HoGa2 (P6/mmm, AlB2 type) by measurement -> Curie-Weiss temperature -1 K
Mn27Si47 (fit over 50-110 K, possible second-phase effects) by measurement -> Curie-Weiss temperature 38 K
GdRh by measurement -> Curie-Weiss temperature 25 K
(Cr0.925Mn0.075)2GeC by measurement -> Curie-Weiss temperature 138 K